Experiment gives Te(OH)6 (powder, monoclinic) a density of 3.1 g/cm³. Experiments find that MgPtBr6(H2O)12 (trigonal) has a density of 2.8 g/cm³.